Experimental results

| formula | monoclinic angle β [°], experimental |
|---|---|
| K0.8Na0.2AlSi3O8 (powder, high-temperature monoclinic alkali feldspar, synthetic) | 115.94 |
| (NH4)3KNa2Fe2(SO4)3Cl5 (therasiaite) | 108.1 |
| K2CdSn2S6 (β, monoclinic) | 91.94 |
| Mn(H2O)6Th(NO3)6(H2O)2 | 97 |